Experimental results

Task: give the experimental result for VSi2 (100 g load, 293 K).
Answer: microindentation hardness 960 kgf/mm²